| composition | Schottky barrier for electrons [eV], measured |
|---|---|
| Si (lightly doped n-type, with B) | 0.95 |
| Si ((100) face, n-type Si, polycrystalline silicide, with GdSi2) | 0.37 |
| GaN (film, 3.7e+16 carriers per cm³, Ti/TiN contact annealed at 500 C, ideality factor 1.19, with Ti) | 0.71 |
| Si (n-type, highest reported value, with Ca, 300 K) | 0.4 |
| SiC (F-43m, 3C, with Au) | 1.15 |
| SiC (P63mc, 4H, contact annealed at 700 C, approximate, with WC) | 1.05 |
| GaAs (n-type; average where reported values spread, with Mg, 300 K) | 0.66 |
| GaAs (vacuum-cleaved surface, with Al, 298 K) | 0.8 |
| GaN (1e+16 carriers per cm³, graphene contact, Si-doped n-type, before annealing, with C) | 0.74 |
| GaAs (with Cu, 300 K) | 0.82 |
| GaAs (n-type, with W, 300 K) | 0.71 |
| GaAs ((110) face, n-type, cleaved in situ, with Ni) | 0.77 |
| Si ((100) face, n-type, (100) silicide, 6-fold coordinated interface, with NiSi2) | 0.4 |
| GaP (with Au, 298 K) | 1.1 |
| ZnSe (n-type, highest reported value, with Au, 300 K) | 1.51 |
| GaAs (corrected for thermionic-field emission, with W, 298 K) | 0.77 |